- W (atomically clean surface, for H2): heat of adsorption (experimental) 33 kcal/mol